Laboratory data

| formula | activation energy of diffusion [kJ/mol], experimental |
|---|---|
| Pt80Co20 (near-surface region, from fit of segregation kinetics, for Co, along [111]) | 327 |
| Cd (4 at.% Hg, for Hg, 430 to 475 K) | 82 |
| Ni0.53Sb0.47 (γ, for Sb, in the basal plane, 1150 to 1373 K) | 281 |
| CoO (for Co) | 144 |
| PbO (for Pb, 763 to 873 K) | 276.33 |
| Nb (low hydrogen concentration, for D, 148 to 573 K) | 12.3 |
| Al2O3 (R-3c, α, for Fe, 1473 to 1973 K) | 300 |
| Au0.928Cu0.072 (interdiffusion, for Cu, 659 to 827 K) | 138 |